Researchers measured KNbO3 (at 1064 nm, d15, sign disputed) and found that its second-harmonic coefficient is -12 pm/V.